Laboratory data

## ZrS2 (P-3m1, C6 (CdI2 type), optical gap, 298 K)
Experimental results
temperature slope of the gap: -0.42 meV/K

## PbSe (from shift of photoconductivity edge, photoconductivity edge)
Experimental results
temperature slope of the gap: 0.4 meV/K

## AsI3
Experimental results
temperature slope of the gap: -0.82 meV/K

## AlAs (of the direct gap, not the fundamental indirect gap)
Experimental results
temperature slope of the gap: -0.52 meV/K

## GeS (direct, E parallel to a, along a)
Experimental results
temperature slope of the gap: -0.81 meV/K

## CuInS2 (approximate)
Experimental results
temperature slope of the gap: -0.2 meV/K

## Ga0.75In0.25Sb (polycrystal, optical, 100 to 800 K)
Experimental results
temperature slope of the gap: -0.36 meV/K

## WO3 (a-polarised light, range spans several phases, along a, 273 to 973 K)
Experimental results
temperature slope of the gap: -0.9 meV/K

## Ga2Se3 (α)
Experimental results
temperature slope of the gap: -0.5 meV/K

## PbS (direct gap)
Experimental results
temperature slope of the gap: 0.52 meV/K

## PbTe (Fm-3m, NaCl type, 300 K)
Experimental results
temperature slope of the gap: 0.485 meV/K

## As2Se3 (amorphous, optical gap, approximate, near room temperature, optical absorption, 298 K)
Experimental results
temperature slope of the gap: -0.5 meV/K

## AlP (F-43m, zincblende, 77 to 300 K)
Experimental results
temperature slope of the gap: -0.258 meV/K

## ZnSe (direct)
Experimental results
temperature slope of the gap: -0.45 meV/K

## Ga0.605In0.395P (film, direct, luminescence, 100 to 300 K)
Experimental results
temperature slope of the gap: -0.43 meV/K

## ZnSe (F-43m, zincblende, 300 K)
Experimental results
temperature slope of the gap: -0.48 meV/K

## EuTe (optical absorption threshold)
Experimental results
temperature slope of the gap: -0.2 meV/K

## Ge (Fd-3m, diamond, Hall effect and conductivity)
Experimental results
temperature slope of the gap: -0.4 meV/K

## In2Se3 (α, hexagonal)
Experimental results
temperature slope of the gap: -0.4 meV/K

## PbTe (from shift of photoconductivity edge, photoconductivity edge)
Experimental results
temperature slope of the gap: 0.4 meV/K

## KIO3 (from absorption edge, other linear region adjoining 180 C phase transition, optical absorption edge)
Experimental results
temperature slope of the gap: -1.44 meV/K

## GaAs (300 K)
Experimental results
temperature slope of the gap: -0.395 meV/K

## Ga2Te3 (F-43m, α, cubic)
Experimental results
temperature slope of the gap: -0.6 meV/K

## CdS (P63mc, wurtzite)
Experimental results
temperature slope of the gap: -0.44 meV/K

## In2O3 (indirect gap, 573 to 1573 K)
Experimental results
temperature slope of the gap: -1.34 meV/K

## CdS (P63mc, wurtzite, approximate)
Experimental results
temperature slope of the gap: -0.5 meV/K

## Al2O3 (linear up to 1763 K, VUV reflectance)
Experimental results
temperature slope of the gap: -1.1 meV/K

## CdS (P63mc, wurtzite, 90 to 300 K)
Experimental results
temperature slope of the gap: -0.52 meV/K

## AgGaGeS2Se2 (100 to 300 K)
Experimental results
temperature slope of the gap: -0.65 meV/K

## P (red)
Experimental results
temperature slope of the gap: -0.34 meV/K

## CdIn2S4 (Fd-3m, spinel, indirect gap, 298 K)
Experimental results
temperature slope of the gap: -0.75 meV/K

## C (Fd-3m, diamond)
Experimental results
temperature slope of the gap: -0.16 meV/K